Experimental results

formula, source, reflectance [%]
"C (at 580 nm, graphite, R1, minimum for polarised light)", measured, 7.4
"MnWO4 (P2/c, at 650 nm, hübnerite, higher of two polarisations)", measured, 15.95
"CuInS2 (at 580 nm, roquesite, R2, polished section)", measured, 22.4
La (at 546.1 nm), measured, 63
"Pd5Sb2 (at 540 nm, stibiopalladinite, hexagonal, polished section, in air)", measured, 54.5
"Fe2O3 (R-3c, hematite, green light, mean over orientations)", measured, 26
"Cu2O (Pn-3m, at 625 nm, cuprite, natural mineral, polished section, mean value)", measured, 24.5
Ni (at 420 nm), measured, 54
"Zn (P63/mmc, at 800 nm, hcp)", measured, 69.9
"Au (at 546 nm, cubic, polished section in air)", measured, 71.5
"Cu (approximate, visible light)", measured, 81
"Ag (at 700 nm, polished surface)", measured, 95
Zn (at 254 nm), measured, 63.5
"Ag (film, at 400 nm, fresh vacuum-deposited surface)", measured, 94.8
"MnS (Fm-3m, at 600 nm, alabandite, natural mineral, mean of measurements, in air)", measured, 22.5
"Bi2Se2Te (at 580 nm, skippenite, R2, higher reflectance of anisotropic section, natural sample)", measured, 50.4
"Mn3O4 (at 589 nm, hausmannite)", measured, 16.5
"Pb3As4S9 (P-1, at 640 nm, baumhauerite, R1, polarised, anisotropic section)", measured, 32
"Al (film, at 380 nm)", measured, 92.6
"Os (at 600 nm, native osmium, natural mineral, mean over measurements, unpolarised, in air)", measured, 61.3
Ag (at 248 nm), measured, 25.7
"TiO2 (P42/mnm, at 700 nm, rutile, minimum)", measured, 19
"Co (at 10000 nm, polished, near-normal incidence)", measured, 96.8
"Ag (at 600 nm, polished surface)", measured, 93